Experimental results

In the laboratory, Cr (bcc, 293 K) shows a density of 7.15 g/cm³.

According to lab measurements, Mg3Bi2 (hexagonal, 298 K) has a density of 5.945 g/cm³.

In the laboratory, ZrSiO4 (I41/amd, zircon, calculated from X-ray cell) shows a density of 4.714 g/cm³.

According to lab measurements, Pd2As (P-62m, β, Fe2P type (C22), directly measured density) has a density of 10.33 g/cm³.